In the laboratory, ZnO (P63mc, film, wurtzite, RF magnetron sputtered on soda lime glass) shows an optical gap of 3.2 eV.
In the laboratory, Ca2Ti2O6 (film, pyrochlore, indirect allowed Tauc plot, optical transmittance) shows an optical gap of 3.3 eV.
In the laboratory, Bi0.18Ca0.82MnO3 (approximate charge gap 2Delta, charge-ordered state below Neel temperature, infrared optical conductivity) shows an optical gap of 0.4 eV.
In the laboratory, CuIn0.74Ga0.26Se2 (film, grown by electrodeposition) shows an optical gap of 1.1 eV.